Reported measurements

| composition | unit cell, measured |
|---|---|
| Ca10O(PO4)6 (apatite) | a = 9.38 Å, c = 6.93 Å |